NiS2 (insulator to metal transition, not a change to a named structure, 300 K) by measurement -> transition pressure 35 kbar